- LuF3 (orthorhombic): formation enthalpy (lab-measured) -1700 kJ/mol
- Al(OH)3 (amorphous, 298 K): formation enthalpy (lab-measured) -1270 kJ/mol